FeOOH (β, doublet of 61.4% area, for Fe, 298 K) | experimental | quadrupole splitting 0.53 mm/s
FeONO3 (for Fe, 77 K) | experimental | quadrupole splitting 1.03 mm/s
FeGe (C2/m, monoclinic (CoGe type), 2c site, for Fe, 20 K) | experimental | quadrupole splitting 0.05 mm/s
Fe(Fe(CN)6) (Berlin Green, high-spin Fe3+ site bonded to N, for Fe) | experimental | quadrupole splitting 0.448 mm/s
FeO(OH) (lepidocrocite, magnetically ordered state, for Fe, 4.2 K) | experimental | quadrupole splitting 0.02 mm/s
Cu5FeS4 (bornite, tetrahedral Fe3+, for Fe, 298 K) | experimental | quadrupole splitting 0.22 mm/s
Fe0.900N0.100 (austenite (fcc), 2.7 mass% N, for Fe) | experimental | quadrupole splitting 0.25 mm/s
Cu2SnS3 (for Sn) | experimental | quadrupole splitting 0.87 mm/s
(Fe0.3V0.7)2O3 (Fe3+, for Fe) | experimental | quadrupole splitting 0.1 mm/s
Na4Fe(CN)5NO2 (for Fe, 146 K) | experimental | quadrupole splitting 0.855 mm/s
FeOOH (β, for Fe, 300 K) | experimental | quadrupole splitting 0.7 mm/s
Ca0.5La0.5FeO2.744 (powder, perovskite, octahedral Fe3+, S=5/2, magnetically split, negative sign, for Fe) | experimental | quadrupole splitting 0.095 mm/s
CaZrNbFeO7 (polycrystal, zirconolite, five-coordinate Fe3+ site, for Fe, 298 K) | experimental | quadrupole splitting 2.42 mm/s
Fe3(PO4)2(H2O)8 (powder, vivianite, Fe2+ doublet, partially oxidised sample (54% Fe3+), for Fe, 298 K) | experimental | quadrupole splitting 2.856 mm/s
(Pd0.5Ag0.5)0.99Fe0.01 (for Fe, 298 K) | experimental | quadrupole splitting 0.237 mm/s
FeBr2 (for Fe, 78 K) | experimental | quadrupole splitting 1.043 mm/s
Fe9(PO4)O8 (Fe(1) octahedral Fe(II), fit models I and II, for Fe, 292 K) | experimental | quadrupole splitting 0.19 mm/s
FeSi2 (Cmce, beta, second doublet, for Fe, 500 K) | experimental | quadrupole splitting 0.42 mm/s
YbFe6Ge6 (P6/mmm, HfFe6Ge6 type, 170Yb, quoted as eQVzz, for Yb, 5 K) | experimental | quadrupole splitting 9.52 mm/s
Eu0.8Gd0.2FeO3 (for Eu, 298 K) | experimental | quadrupole splitting 6.2 mm/s
Cs3Pt(SnF3)5 (for Sn, 95 K) | experimental | quadrupole splitting 1.78 mm/s
Fe5(PO3OH)2(PO4)2(H2O)4 (powder, hureaulite, Fe(1) site, for Fe, 295 K) | experimental | quadrupole splitting 1.38 mm/s
LaFe4P12 (Im-3, filled skutterudite, for Fe, 300 K) | experimental | quadrupole splitting 0.3 mm/s
FeAsS (arsenopyrite, main Fe site with 3S3As ligands, natural mineral, multi-doublet fit, for Fe) | experimental | quadrupole splitting 1.1 mm/s
Sr2FeReO6 (powder, doublet component, 46% of spectrum, for Fe, 490 K) | experimental | quadrupole splitting 0.52 mm/s
K0.9Na0.1Al1.7Fe0.2Mg0.1AlSi3O10(OH)2 (mica, octahedral Fe2+, 8% of area, for Fe, 298 K) | experimental | quadrupole splitting 2.99 mm/s
Fe2O3 (R-3c, α, for Fe) | experimental | quadrupole splitting 0.44 mm/s
TeCl2 (for Te, 77 K) | experimental | quadrupole splitting 6.5 mm/s
CaTi0.9Fe0.1SiO5 (titanite, tetrahedral Fe3+, 14% of area, for Fe, 298 K) | experimental | quadrupole splitting 1.25 mm/s
Fe2O3 (R-3c, hematite, hematite component in archaeological furnace lump, possibly impure, for Fe, 298 K) | experimental | quadrupole splitting 0.209 mm/s
KNpO2CO3 (for Np, 4.2 K) | experimental | quadrupole splitting 3.1 mm/s
SnF4 (for Sn) | experimental | quadrupole splitting 1.66 mm/s